Researchers measured (Fe0.08Ca0.85Mn0.07)3Al2Si3O12 (garnet) and found that its elastic constant C12 is 98.3 GPa.
When H2O (hexagonal ice, 257 K) is measured, the elastic constant C12 is 6.5 GPa.
When KI (Fm-3m, NaCl type, adiabatic, 298 K) is measured, the elastic constant C12 is 4.36 GPa.
When Pd (Fm-3m, fcc, adiabatic, 300 K) is measured, the elastic constant C12 is 176.04 GPa.